{"formula": "U (Cmcm, α, 298 K)", "source": "measured", "Vickers hardness [kgf/mm²]": 200}
{"formula": "Si3N4 (P63, (100) face, β, HV 0.3)", "source": "measured", "Vickers hardness [kgf/mm²]": 2610}
{"formula": "Ru (polycrystal, forged)", "source": "measured", "Vickers hardness [kgf/mm²]": 390}
{"formula": "VC (Fm-3m, B1)", "source": "measured", "Vickers hardness [kgf/mm²]": 2760}